Values from experiment

formula & method & unit cell \\
\hline
TlSbS2 (weissbergite) & experiment & a = 11.8 Å, b = 6.4 Å, c = 6.1 Å \\
Ba2Fe14O22 (R-3m, Y-type) & experiment & c = 43.588 Å \\
K14.2Na10.6Ba75.2Nb175.2O525.6 (tetragonal tungsten bronze) & experiment & a = 12.514 Å, c = 4.015 Å \\
Cr (I-43m, γ, α-Mn type) & experiment & a = 8.717 Å \\
Na8Al6Si6O24(SO4) (nosean) & experiment & a = 9.05 Å \\
Pb2Ru2O6.5 (powder, pyrochlore) & experiment & a = 10.257 Å \\
Fe3(AsO4)2(H2O)8 (parasymplesite) & experiment & a = 10.335 Å, b = 13.491 Å, c = 4.777 Å \\
Sr4Sm6(SiO4)6(OH)2 (P63/m, apatite) & experiment & a = 9.6 Å, c = 7.05 Å \\